- Nb3Si (Pm-3m, cubic, Cu3Au type): superconducting temperature (measured) 1.5 K
- YBa2Cu3O6.85 (orthorhombic, maximum Tc, oxygen content approximate): superconducting temperature (measured) 92 K
- ErRh4B4 (zero field; normal again below 0.9 K): superconducting temperature (measured) 8.7 K
- Hg0.9Re0.1Ba2CaCu2O6 (film, (Hg,Re)-1212, on (100) SrTiO3): superconducting temperature (measured) 124 K